Experimental results

According to lab measurements, C (graphite, 1s, for C) has a core-level binding energy of 284.35 eV.

According to lab measurements, Dy (5p, unsplit, for Dy) has a core-level binding energy of 26 eV.

In the laboratory, Co (2p1/2, for Co) shows a core-level binding energy of 793.4 eV.

In the laboratory, Al2O3 (amorphous, film, O 1s, 4 nm film on H-terminated diamond, for O) shows a core-level binding energy of 530.7 eV.